Values from experiment

## Cd2Re2O7 (pyrochlore)
Experimental results
superconducting temperature: 1 K

## Ta
Experimental results
superconducting temperature: 4.49 K